Experimental results

As measured, KAlSi3O8 (K-feldspar) is found to have a longitudinal speed of sound of 5.6 km/s.
Al (along [100], 298 K) was studied experimentally, and its longitudinal speed of sound equals 6.284 km/s.
MgSiO3 (perovskite, isotropic average, 298 K) was studied experimentally, and its longitudinal speed of sound equals 10.94 km/s.
As measured, CaMoO4 (Hill average from single-crystal elastic constants, 293 K) is found to have a longitudinal speed of sound of 5.634 km/s.
As measured, Nd is found to have a longitudinal speed of sound of 2.7 km/s.
As measured, ZnSe (cubic, along [100], 298 K) is found to have a longitudinal speed of sound of 4.07 km/s.
La0.75Fe3CoSb12 (Im-3, skutterudite, 98% dense, 298 K) was studied experimentally, and its longitudinal speed of sound equals 4.53 km/s.
As measured, LiTaO3 (quasi-longitudinal, along [010], 293 K) is found to have a longitudinal speed of sound of 5.6917 km/s.
As measured, LiNbO3 (along 36° rotated Y) is found to have a longitudinal speed of sound of 7.4 km/s.
ZnS (β, along [110]) was studied experimentally, and its longitudinal speed of sound equals 5.51 km/s.
RbI (Fm-3m, polycrystal, NaCl structure, derived from elastic constants and density, VRH average) was studied experimentally, and its longitudinal speed of sound equals 2.231 km/s.
As measured, HIO3 (α) is found to have a longitudinal speed of sound of 2.4 km/s.